## Ca2B5O8(OH)2Cl (Cc, at 589 nm, hilgardite, least principal value)
Measured results
refractive index: 1.63